{"formula": "AlBr3 (P21/c, monoclinic)", "source": "measured", "density [g/cm³]": 3.2}
{"formula": "Na4GeSe4(H2O)14 (monoclinic, directly measured)", "source": "measured", "density [g/cm³]": 2.1}
{"formula": "U (γ, bcc, calculated from lattice constants, 1078 K)", "source": "measured", "density [g/cm³]": 18}
{"formula": "HgI2 (given as specific gravity)", "source": "measured", "density [g/cm³]": 6.3}
{"formula": "NH4N5 (solid)", "source": "measured", "density [g/cm³]": 1.5}
{"formula": "Fe (P63/mmc, ϵ (hcp), high-pressure phase, extrapolated to zero pressure, 300 K)", "source": "measured", "density [g/cm³]": 8.3}
{"formula": "BaF2 (Fm-3m, fluorite)", "source": "measured", "density [g/cm³]": 4.8}
{"formula": "Cr11Ge8", "source": "measured", "density [g/cm³]": 7.5}
{"formula": "SrTiO3 (Pm-3m, cubic perovskite)", "source": "measured", "density [g/cm³]": 5.1}
{"formula": "Cu2CoGeSe4 (orthorhombic)", "source": "measured", "density [g/cm³]": 5.6}
{"formula": "AgAlS2 (I-42d, chalcopyrite, 298 K)", "source": "measured", "density [g/cm³]": 3.9}
{"formula": "Pb3CuCl2(OH)2O2 (chloroxiphite, given as specific gravity)", "source": "measured", "density [g/cm³]": 6.9}
{"formula": "Yb (Fm-3m, ccp, 298 K)", "source": "measured", "density [g/cm³]": 7}
{"formula": "Pr2PbS4 (cubic)", "source": "measured", "density [g/cm³]": 6.3}
{"formula": "Cu2ZnGeSe4 (tetragonal stannite, calculated from X-ray cell)", "source": "measured", "density [g/cm³]": 5.5}
{"formula": "Dy3(BO3)2F3 (C2/c, X-ray density, 293 K)", "source": "measured", "density [g/cm³]": 7}
{"formula": "Gd(NO3)3(H2O)6 (triclinic)", "source": "measured", "density [g/cm³]": 2.3}
{"formula": "PuB (cubic, theoretical density from lattice)", "source": "measured", "density [g/cm³]": 14}
{"formula": "CaB3O4(OH)3(H2O) (colemanite, specific gravity of mineral)", "source": "measured", "density [g/cm³]": 2.4}
{"formula": "CaFe3Si2O8(OH) (ilvaite, specific gravity)", "source": "measured", "density [g/cm³]": 4}
{"formula": "Sn (grey (diamond structure))", "source": "measured", "density [g/cm³]": 5.7}
{"formula": "CdSe (P63mc, cadmoselite, wurtzite type, X-ray density)", "source": "measured", "density [g/cm³]": 5.7}
{"formula": "Al(OH)3 (bayerite (β), monoclinic)", "source": "measured", "density [g/cm³]": 2.5}
{"formula": "AuCN (hexagonal, 298 K)", "source": "measured", "density [g/cm³]": 7.2}
{"formula": "(NH4)2PdCl4 (tetragonal, 298 K)", "source": "measured", "density [g/cm³]": 2.2}
{"formula": "NiS (R3m, γ (millerite), 298 K)", "source": "measured", "density [g/cm³]": 5.4}
{"formula": "Ca(Sm0.5Nb0.5)O3 (perovskite-type)", "source": "measured", "density [g/cm³]": 5.3}
{"formula": "Mg2SiO4", "source": "measured", "density [g/cm³]": 3.2}
{"formula": "ThSiO4 (P21/c, β, monazite type (huttonite), synthetic, from α-ThSiO4 at 1400 C)", "source": "measured", "density [g/cm³]": 7.2}
{"formula": "Si3N4 (amorphous, 300 K)", "source": "measured", "density [g/cm³]": 3}
{"formula": "Gd(OH)3", "source": "measured", "density [g/cm³]": 5.6}
{"formula": "KF (293 K)", "source": "measured", "density [g/cm³]": 2.5}